Laboratory data

| composition | Néel temperature [K], lab-measured |
|---|---|
| Tb0.3Y0.7 | 111 |